Experimental results

| composition | Frenkel pair formation energy [kcal/mol], experimental |
|---|---|
| AgCl (for Ag) | 37 |
| AgBr | 24 |
| AgCl (for Ag) | 31 |